Measured properties

Experiment gives LiNi0.5Mn1.5O4 (powder, disordered spinel, 2p3/2, Mn3+ component, made at 800 C, for Mn) a core-level binding energy of 642.1 eV.
Experiment gives Pt (4p1/2, for Pt) a core-level binding energy of 609.1 eV.